Measured properties

## Na2KSb (film, approximate, p-type photocathode layer)
Measured results
band gap: 1.1 eV

## KBr (300 K)
Measured results
band gap: 7.3 eV